Experimental results

Al2O3 (R-3c, at 589 nm, corundum, in the basal plane) was studied experimentally, and its refractive index equals 1.77. ZrSiO4 (I41/amd, zircon, typical value, along c) was studied experimentally, and its refractive index equals 1.968. Al2O3 (at 589 nm, trigonal, least principal value) was studied experimentally, and its refractive index equals 1.765. As measured, PbCO3 (at 687 nm, cerussite, middle principal value) is found to have a refractive index of 2.0595. K2S2O6 (at 589 nm, trigonal, along c) was studied experimentally, and its refractive index equals 1.515. As measured, YAlO3 (laser crystal, along a) is found to have a refractive index of 1.93. LiYF4 (at 435.8 nm, undoped, in the basal plane) was studied experimentally, and its refractive index equals 1.4614. As measured, UO3(H2O)2 (Pbca, at 589 nm, schoepite, least principal value) is found to have a refractive index of 1.7. InN (P63mc, at 258.3 nm, wurtzite) was studied experimentally, and its refractive index equals 2.78. As measured, Ca5(AsO4)3OH (at 589 nm, along c) is found to have a refractive index of 1.684. C (amorphous, film, a-C, dc magnetron sputtered at 10 W) was studied experimentally, and its refractive index equals 2.3. As measured, Ba5(PO4)3Cl (at 589 nm, along c) is found to have a refractive index of 1.699. Na2SiO3(H2O)6 (at 589 nm, least principal value) was studied experimentally, and its refractive index equals 1.488. As measured, SiO2 (amorphous, at 1800 nm, fused silica) is found to have a refractive index of 1.4409. As measured, (NH4)2MnF5 (at 656 nm, middle principal value) is found to have a refractive index of 1.461. As measured, CaTiO3 (at 590 nm, orthorhombic perovskite, middle principal value) is found to have a refractive index of 2.34.